Reported measurements

By experiment, one obtains for CaV6O16(H2O)3 (metahewettite) a unit cell of a = 12.2 Å, b = 3.62 Å, c = 7.82 Å. Measurements on Li3PO4 yield a unit cell of a = 6.115 Å, b = 5.239 Å, c = 4.855 Å. Measurements on NbCoV (P63/mmc, MgZn2 type) yield a unit cell of a = 4.928 Å, c = 8.08 Å. By experiment, one obtains for TiTe (NiAs-type superlattice, superlattice cell) a unit cell of c = 12.626 Å. Measurements on NaBSi3O8 (reedmergnerite) yield a unit cell of a = 7.839 Å, b = 12.373 Å, c = 6.808 Å. Measurements on Ba2LaIrO6 yield a unit cell of a = 6.051 Å, b = 6.06 Å, c = 8.574 Å.